Measured properties

## LiHf2(PO4)3 (NASICON, for Li)
Experimental results
activation energy of ionic conduction: 0.44 eV

## H2O (ice, extrinsic, heavily HF-doped, static conductivity, for H)
Experimental results
activation energy of ionic conduction: 0.325 eV

## Li6Zr2O7 (for Li)
Experimental results
activation energy of ionic conduction: 0.95 eV

## PbF2 (β, for F)
Experimental results
activation energy of ionic conduction: 0.66 eV

## Li2.5Er0.5Zr0.5Cl6 (for Li)
Experimental results
activation energy of ionic conduction: 0.37 eV

## KBr (from fit of sigma times T, for Br, 573 to 973 K)
Experimental results
activation energy of ionic conduction: 2.21 eV

## Na3PS4 (for Na)
Experimental results
activation energy of ionic conduction: 0.289 eV

## Sr0.7Y0.3F2.3 (polycrystal, cubic, nanocrystalline, ball-milled; DC conductivity times T, for F)
Experimental results
activation energy of ionic conduction: 0.67 eV

## Li2Sn2S5 (for Li)
Experimental results
activation energy of ionic conduction: 0.17 eV